As measured, Gd0.9Rh4Sb10.2Sn1.8 (Im-3, filled skutterudite, fitted over 100-200 K) is found to have a Curie-Weiss temperature of -16.5 K.

As measured, CeGa (fit above about 73 K) is found to have a Curie-Weiss temperature of -21 K.